## Li22Ge5 (cubic, Li22Pb5 type)
Measured results
unit cell: a = 18.86 Å

## CaAs3 (CaP3 type)
Measured results
unit cell: a = 5.87 Å, b = 5.84 Å, c = 5.92 Å